Values from experiment

## SnSe (total, p-type, Na-doped, approximate, 300 K)
Measured results
thermal conductivity: 2.4 W/(m K)

## Ni (99% pure, 291 K)
Measured results
thermal conductivity: 58.7 W/(m K)

## Ag0.85Ga0.85In0.15Te2 (lattice part, 850 K)
Measured results
thermal conductivity: 0.08 W/(m K)

## U (unirradiated, 700 K)
Measured results
thermal conductivity: 33.23 W/(m K)